Measured properties

Q: What melting point has been measured for Zr (rounded to nearest 10 C)?
A: 1850 °C.

Q: What melting point has been measured for Pt0.899Ir0.101 (liquidus)?
A: 1800 °C.

Q: What melting point has been measured for Ba3(PO4)2 (approximate)?
A: 1730 °C.

Q: What melting point has been measured for Cr3B4 (Immm, Ta3B4 type, incongruent)?
A: 2070 °C.

Task: give the experimental result for Sb2S3 (Pnma, stibnite, approximate).
Answer: melting point 550 °C

Task: give the experimental result for TiCl2 (hexagonal).
Answer: melting point 1040 °C

Task: give the experimental result for KNiCl3.
Answer: melting point 644 °C

Task: give the experimental result for BaTiF5.
Answer: melting point 890 °C

Task: give the experimental result for YbTl3 (Pm-3m, AuCu3 type).
Answer: melting point 585 °C

Task: give the experimental result for CsCaBr3 (congruent, liquidus at 50 mol% CaBr2).
Answer: melting point 823 °C

Q: What melting point has been measured for Mn2SiO4 (incongruent)?
A: 1320 °C.

Task: give the experimental result for Mn3O4 (α).
Answer: melting point 1590 °C

Task: give the experimental result for Nb4Si (incongruent (peritectic)).
Answer: melting point 1950 °C

Task: give the experimental result for Ag3AsS3 (R3c, proustite, solidified melt sample).
Answer: melting point 472 °C

Q: What melting point has been measured for Mo (polycrystal, wire or filament)?
A: 2610 °C.

Task: give the experimental result for HBO2 (γ (orthorhombic), congruent, metastable phase).
Answer: melting point 176 °C